- GaP (F-43m, zinc blende, for Ga-P): bond length (measured) 2.4 Å
- Nd0.32Lu0.68NiO3 (P21/c, powder, monoclinic perovskite, shortest Ni-O, Ni2-O2, for Ni-O, 295 K): bond length (measured) 1.9 Å